[experimental] ZnSe (at 10600 nm, r41, unclamped): Pockels coefficient = 2.2 pm/V
[experimental] BaTiO3 (at 633 nm, tetragonal, r13, unclamped): Pockels coefficient = 8 pm/V
[experimental] CdSe (at 3390 nm, wurtzite, r13, clamped): Pockels coefficient = 1.8 pm/V
[experimental] CsTiOAsO4 (at 633 nm, r33): Pockels coefficient = 38 pm/V
[experimental] LiNbO3 (point group 3m, r13, unclamped): Pockels coefficient = 10 pm/V
[experimental] LiNbO3 (R3c, r22, clamped, congruent composition): Pockels coefficient = 3.4 pm/V
[experimental] KH2PO4 (paraelectric, point group -42m, r63, clamped): Pockels coefficient = 9.7 pm/V
[experimental] GaAs (F-43m, at 3390 nm, zincblende, r41): Pockels coefficient = 1.44 pm/V